Eu3SiO5 (at 589 nm, in the basal plane) was studied experimentally, and its refractive index equals 1.87.
Ag2(CO3)(NH3)4(H2O) (at 589 nm, orthorhombic, least principal value) was studied experimentally, and its refractive index equals 1.66.
As measured, Pb6Ca4(OH)2(Si2O7)3 (at 589 nm, ganomalite, along c) is found to have a refractive index of 1.945.
ZnS (film, at 633 nm, electron-beam evaporated) was studied experimentally, and its refractive index equals 2.342.
As measured, Be(OH)2 (P212121, at 589 nm, behoite (β), middle principal value) is found to have a refractive index of 1.544.
Pb2SO4F2 (C2/c, at 589 nm, grandreefite, least principal value) was studied experimentally, and its refractive index equals 1.872.
ZnTe (F-43m, at 520 nm, zincblende) was studied experimentally, and its refractive index equals 3.165.
KAlSi3O8 (orthoclase, single value for birefringent crystal) was studied experimentally, and its refractive index equals 1.525.
KAlSi3O8 (at 589 nm, microcline, triclinic, least principal value) was studied experimentally, and its refractive index equals 1.5185.
MgSO4(H2O)7 (at 226 nm, greatest principal value, 293 K) was studied experimentally, and its refractive index equals 1.5326.
As measured, C0.8H0.2 (amorphous, film, at 2000 nm, a-C:H, 84% sp3) is found to have a refractive index of 1.97.
As measured, Ge (at 400 nm) is found to have a refractive index of 4.02.
As measured, Er2Ge2O7 (at 589 nm, α, greatest principal value) is found to have a refractive index of 1.89.
As measured, Na2Al2Si3O10(H2O)2 (natrolite, mean of principal indices) is found to have a refractive index of 1.48.
As measured, Be3Al2Si6O18 (at 589 nm, beryl, flux-grown synthetic emerald with added iron oxide, along c) is found to have a refractive index of 1.571.
As measured, Al7O3(BO3)(SiO4)3 (at 589 nm, dumortierite, least principal value) is found to have a refractive index of 1.686.